Measured properties

## KCl (Fm-3m, sylvite, 298 K)
Measured results
heat capacity: 51.29 J/(mol K)

## ZnFe2O4 (298.15 K)
Measured results
heat capacity: 138 J/(mol K)

## Se (from tabulated Cp(T) polynomial fit, 298 K)
Measured results
heat capacity: 25.432 J/(mol K)

## CsClO4 (Pnma, H0_2, 298.15 K)
Measured results
heat capacity: 107.6 J/(mol K)

## Yb2O3 (powder, 300.41 K)
Measured results
heat capacity: 115.7 J/(mol K)

## Pb (293 to 373 K)
Measured results
heat capacity: 26.5 J/(mol K)

## SiI4 (298 K)
Measured results
heat capacity: 108 J/(mol K)

## Ca2B2O5 (P21/c, 298 K)
Measured results
heat capacity: 147.1 J/(mol K)

## SbCl3 (mean over range, 273 to 306 K)
Measured results
heat capacity: 105 J/(mol K)

## NaCl (rocksalt, 298 K)
Measured results
heat capacity: 53.8 J/(mol K)

## Tb (298.15 K)
Measured results
heat capacity: 28.95 J/(mol K)

## NH4NO3 (Pmmn, G0_11 orthorhombic, 298 K)
Measured results
heat capacity: 139.3 J/(mol K)

## Ni (mean over range, 288 to 373 K)
Measured results
heat capacity: 26 J/(mol K)

## KBO2 (298 K)
Measured results
heat capacity: 67.1 J/(mol K)

## NaCl (Fm-3m, rock salt, mean over 32-212 F, 273 to 373 K)
Measured results
heat capacity: 51.4 J/(mol K)

## KClO4 (mean over range, 287 to 318 K)
Measured results
heat capacity: 110 J/(mol K)

## CaCl2(H2O)6
Measured results
heat capacity: 319.8 J/(mol K)

## AgMg (298 K)
Measured results
heat capacity: 50.2 J/(mol K)

## Al2SiO5 (kyanite, 273 K)
Measured results
heat capacity: 114 J/(mol K)

## B (β-rhombohedral, 298 K)
Measured results
heat capacity: 11.088 J/(mol K)

## Cu3Sn (298 K)
Measured results
heat capacity: 101 J/(mol K)

## Al2O3 (R-3c)
Measured results
heat capacity: 77.35 J/(mol K)

## Al2O3 (corundum, mean over range, 273 to 373 K)
Measured results
heat capacity: 84.5 J/(mol K)

## CuFeO2 (298 K)
Measured results
heat capacity: 80 J/(mol K)

## BaCO3 (witherite, 298 K)
Measured results
heat capacity: 85.4 J/(mol K)

## Fe (Armco iron, 298 K)
Measured results
heat capacity: 25.5 J/(mol K)

## Cu2O (298.15 K)
Measured results
heat capacity: 61.51 J/(mol K)

## Se (solid labelled alpha, reference state, 298.15 K)
Measured results
heat capacity: 25.363 J/(mol K)

## UAs (298.15 K)
Measured results
heat capacity: 57.9 J/(mol K)

## MgCl2 (298 K)
Measured results
heat capacity: 71.4 J/(mol K)

## Pb (average value for solid)
Measured results
heat capacity: 26.9 J/(mol K)

## FeWO4 (298 K)
Measured results
heat capacity: 114.4 J/(mol K)